TaC (fcc, 50 g load) by measurement -> Vickers hardness 1800 kgf/mm²
W ((100) face, 300 g load, zone melted) by measurement -> Vickers hardness 350 kgf/mm²
Cu (film, electroplated copper test block, 50 gf load) by measurement -> Vickers hardness 116.4 kgf/mm²
Fe3O4 (magnetite, 100 g load) by measurement -> Vickers hardness 592 kgf/mm²